Experimental results

## SnO2 (high-conductivity CVT-grown sample, Hall, 298 K)
Experimental results
electron mobility: 150 cm²/(V s)

## In2O3 (film, doped with 1 wt% Hf oxide (target), sputtered at 150 C, polycrystalline, annealed in air at 220 C, Hall)
Experimental results
electron mobility: 80 cm²/(V s)

## SiC (P63mc, 4.6e+17 carriers per cm³, 6H, n-type, sublimation grown, Hall, 293 K)
Experimental results
electron mobility: 190 cm²/(V s)

## InN (film, 5e+19 carriers per cm³, n-type, MOVPE-grown, Hall)
Experimental results
electron mobility: 700 cm²/(V s)

## ZnO (film, 4.9e+20 carriers per cm³, V-doped, 0.45-2.7 at.%, Hall)
Experimental results
electron mobility: 26 cm²/(V s)

## MoS2 (film, Fe-doped, n-type, CVT-grown, Hall, 298 K)
Experimental results
electron mobility: 49 cm²/(V s)

## GaSb (purest material available, drift, 300 K)
Experimental results
electron mobility: 5000 cm²/(V s)

## Ba7.69Eu0.19Ga15.50Sn30.62 (I-43m, 1.4e+19 carriers per cm³, type-VIII clathrate, n-type, Sn flux, Hall, 300 K)
Experimental results
electron mobility: 61 cm²/(V s)

## GaSb (impurity-free, nondegenerate, Hall, 300 K)
Experimental results
electron mobility: 4000 cm²/(V s)

## GaN (nominally undoped, n below 1e16 cm-3, HVPE, 300 K)
Experimental results
electron mobility: 1350 cm²/(V s)

## HfSe2 (n-type, iodine-transported crystal, Hall)
Experimental results
electron mobility: 1.6 cm²/(V s)